Laboratory data

- VO2 (metallic, rutile, metallic phase, single-band analysis, Hall, 353 K): electron mobility (lab-measured) 0.35 cm²/(V s)
- SnS (4.5e+17 carriers per cm³, Br-doped n-type, in-plane of layers, approximate, 823 K): electron mobility (lab-measured) 30 cm²/(V s)
- GaN (film, 1.1e+19 carriers per cm³, n-type, Si-doped, OMVPE on 6H-SiC, carriers = donor concentration): electron mobility (lab-measured) 170 cm²/(V s)
- Bi12SiO20 (cubic, n-type, photoexcited electrons, band mobility, 300 K): electron mobility (lab-measured) 3.4 cm²/(V s)
- La0.1Co4Sb12 (2.3e+20 carriers per cm³, skutterudite, nominal composition, measured void occupancy 4.9%): electron mobility (lab-measured) 14.2 cm²/(V s)
- InP (F-43m, zincblende, intrinsic, 300 K): electron mobility (lab-measured) 4600 cm²/(V s)
- Al0.3Ga0.7As: electron mobility (lab-measured) 1000 cm²/(V s)
- In0.4Ga0.6As (film, 1e+15 carriers per cm³, MBE epilayer on GaAs with strain-reducing superlattice buffer): electron mobility (lab-measured) 4700 cm²/(V s)